Measured properties

## LaF3
Measured results
shear modulus: 46 GPa